Experimental results

MgCl2(H2O)6 (bischofite, monoclinic) | experimental | density 1.6 g/cm³
Ce2(SeO4)3 (298 K) | experimental | density 4.456 g/cm³